Reported measurements

## W0.64N (P63/mmc, δ_H^III, calculated from lattice constants, approximate composition)
Measured results
density: 11 g/cm³

## CaMn0.5Re0.5O3 (perovskite, from unit-cell volume)
Measured results
density: 5.783 g/cm³

## PtBr2 (298 K)
Measured results
density: 6.65 g/cm³

## CuFeS2 (chalcopyrite)
Measured results
density: 4.2 g/cm³

## Li4SiO4 (ceramic, biphasic sample with nominal 80 mol% Li2TiO3)
Measured results
density: 2.389 g/cm³

## Xe (Fm-3m, fcc, 88 K)
Measured results
density: 3.66 g/cm³

## LiAlSi2O6 (spodumene, specific gravity)
Measured results
density: 3.18 g/cm³

## Ca(NH2)2 (I41/amd, anatase type)
Measured results
density: 1.74 g/cm³

## FeSbS (P21/c, gudmundite)
Measured results
density: 6.72 g/cm³

## UB12 (face-centred cubic)
Measured results
density: 5.65 g/cm³

## NaNbO3 (P2221, lueshite, orthorhombic perovskite, calculated from lattice constants)
Measured results
density: 4.55 g/cm³

## RbGaSnS4 (α, cubic, calculated from X-ray cell)
Measured results
density: 3.505 g/cm³

## NiSO4(H2O)6 (C2/c, β, monoclinic)
Measured results
density: 2.07 g/cm³

## Na2HAsO4(H2O)12
Measured results
density: 1.736 g/cm³

## PbFe4O7 (P312, plumboferrite, calculated from X-ray cell)
Measured results
density: 6.55 g/cm³

## PuF4
Measured results
density: 7 g/cm³

## MgSO4(H2O)6 (hexahydrite)
Measured results
density: 1.757 g/cm³

## UO2(NO3)2(H2O)6 (orthorhombic, 298 K)
Measured results
density: 2.81 g/cm³

## Fe5Si3 (P63/mcm, hexagonal)
Measured results
density: 6.55 g/cm³

## HfN (fcc)
Measured results
density: 13.9 g/cm³

## TiZn16 (Cmcm, X-ray density)
Measured results
density: 6.99 g/cm³

## La1.85Sr0.15CuO4 (Cmce, powder, orthorhombic, Bmab setting, 60 K)
Measured results
density: 7.03 g/cm³

## Ca3.7Na0.2K0.1Al5.7Si6.2O24.2Cl0.03(CO3)0.95(SO4)0.03 (P42/n, meionite (scapolite), from X-ray cell)
Measured results
density: 2.757 g/cm³

## NaCa3(UO2)(CO3)3(SO4)F(H2O)10 (Cmmm, schröckingerite, natural, Argentina)
Measured results
density: 2.55 g/cm³

## Ca(NO3)2(H2O)4 (α, 298 K)
Measured results
density: 1.896 g/cm³

## Hf2SnC (211 MAX phase, theoretical density from lattice parameters)
Measured results
density: 11.8 g/cm³

## SiC (α, 17-layer)
Measured results
density: 3.21 g/cm³

## TiO2 (C2/m, TiO2(B))
Measured results
density: 3.73 g/cm³

## Ca14GaAs11 (tetragonal)
Measured results
density: 3.75 g/cm³

## Dy1.2Fe4Si9.8 (X-ray density, 298 K)
Measured results
density: 5.562 g/cm³

## Cu2S (cubic)
Measured results
density: 5.6 g/cm³

## Ca3Al7(SiO4)3(PO4)4(OH)3(H2O)16.5 (perhamite, trigonal)
Measured results
density: 2.49 g/cm³